By experiment, one obtains for Y3In0.4Fe4.6O12 (garnet, 293 K) a saturation magnetisation of 0.182 T.
Measurements on Bi0.2Ca2.8Fe3.6V1.4O12 yield a saturation magnetisation of 0.065 T.
By experiment, one obtains for BaGa0.8Fe11.2O19 (ceramic, M-type hexaferrite, sintered at 920 C with 3 wt% Bi2O3, about 4-7% porosity, fields to 15 kOe, 298 K) a saturation magnetisation of 0.25712 T.
By experiment, one obtains for Ni0.45Fe0.55 (film, electroplated) a saturation magnetisation of 1.6 T.
By experiment, one obtains for Eu1.0Lu2.0Ga0.6Fe4.4O12 (Ia-3d, film, garnet, 4piMs of bubble material) a saturation magnetisation of 0.075 T.
Measurements on BiFeO3 (film, approximate, epitaxial film of an antiferromagnet, 298 K) yield a saturation magnetisation of 0.0013 T.
Measurements on GdMn2 (0 K) yield a saturation magnetisation of 0.27 T.
Measurements on Fe (slow cooled from 1000 C) yield a saturation magnetisation of 2.08 T.
Measurements on Mn0.5Zn0.5Fe2O4 (ceramic, spinel) yield a saturation magnetisation of 0.25 T.
Measurements on Fe0.923Si0.077 (4% Si by weight, not oriented) yield a saturation magnetisation of 1.97 T.
By experiment, one obtains for Fe (Im-3m, alpha, bcc, 1.2 K) a saturation magnetisation of 2.22 T.
Measurements on Y1.8Eu0.2Gd0.5Tb0.5Al0.6Fe4.4O12 (garnet, 298 K) yield a saturation magnetisation of 0.045 T.
By experiment, one obtains for Fe0.923Si0.077 (96Fe-4Si by weight) a saturation magnetisation of 1.95 T.
By experiment, one obtains for EuO (5 K) a saturation magnetisation of 2.37 T.
Measurements on Co0.785Cr0.215 (film, DC sputtered, 19.5 wt% Cr, 0.80 um thick) yield a saturation magnetisation of 0.471 T.
By experiment, one obtains for TmFeO3 a saturation magnetisation of 0.014 T.